Experiments find that Mg0.85Fe0.15SiO3 (pyroxene, against Fe metal; octahedral Fe2+, 20% of area, for Fe, 77 K) has an isomer shift of 1.3 mm/s.
Experiments find that Ru(NH3)6Cl2 (relative to Ru metal, for Ru) has an isomer shift of -0.72 mm/s.